Experimental results

Pt0.85Ir0.15 | measured | linear thermal expansion coefficient 8.1 10⁻⁶/K